Measured properties

[measured] NdRh4B4 (two types of antiferromagnetic order): magnetic order = antiferromagnetic
[measured] La0.1Bi0.9MnO3 (film, perovskite): magnetic order = ferromagnetic
[measured] GeCo2O4 (Fd-3m, cubic): magnetic order = antiferromagnetic
[measured] CoBr2(H2O)2 (C2/m, metamagnet): magnetic order = antiferromagnetic
[measured] UNi0.8Fe0.2AlH2 (P-62m, powder, ZrNiAl type, H content approximate; partly decomposed sample): magnetic order = ferromagnetic
[measured] CaMnBi2: magnetic order = antiferromagnetic
[measured] RbFeF3 (at very low temperature; antiferromagnetic at higher temperature): magnetic order = ferromagnetic
[measured] CuCrO2 (delafossite): magnetic order = antiferromagnetic
[measured] La0.6Sr0.4FeO3 (film, tetragonal perovskite, G-type, epitaxial film on SrTiO3 (001)): magnetic order = antiferromagnetic
[measured] Gd3Fe5O12: magnetic order = ferrimagnetic
[measured] CoRh2O4 (Fd-3m, normal spinel): magnetic order = antiferromagnetic
[measured] Fe3PtN (fcc): magnetic order = ferromagnetic
[measured] FeAl2O4 (Fd-3m): magnetic order = antiferromagnetic
[measured] Ni2(OH)3Cl (powder): magnetic order = antiferromagnetic
[measured] PrNiGe2 (Cmcm, CeNiSi2 type): magnetic order = ferromagnetic
[measured] BiFeO3 (spin cycloid in bulk and lightly strained films): magnetic order = antiferromagnetic
[measured] K3(NH3)C60 (orthorhombic): magnetic order = antiferromagnetic
[measured] GdNiO3 (perovskite): magnetic order = antiferromagnetic
[measured] LaSrFeO4: magnetic order = antiferromagnetic
[measured] TbPO4 (moments along c between 2.13 and 2.28 K, canted about 20 deg towards [110] below 2.13 K): magnetic order = antiferromagnetic
[measured] NiCO3 (R-3c, trigonal, canted, weak ferromagnetic moment): magnetic order = antiferromagnetic
[measured] LaFeAsO0.49H0.51 (powder): magnetic order = antiferromagnetic
[measured] LuCu3Mn4O12 (Im-3, A-site-ordered perovskite): magnetic order = ferrimagnetic
[measured] Bi0.75Pb0.25Fe0.5Cr0.25Ti0.25O3 (rhombohedral perovskite): magnetic order = ferrimagnetic